- Mg (cph): Poisson's ratio (experimental) 0.3
- CsI (CsCl type): Poisson's ratio (experimental) 0.26
- Sr: Poisson's ratio (experimental) 0.28
- ZnS (polycrystal, CVD grown, standard grade): Poisson's ratio (experimental) 0.29
- GeO2 (amorphous, glass): Poisson's ratio (experimental) 0.214
- SiC (ceramic, rough typical value): Poisson's ratio (experimental) 0.2
- V (industrially pure): Poisson's ratio (experimental) 0.35
- Be (I-70 grade): Poisson's ratio (experimental) 0.043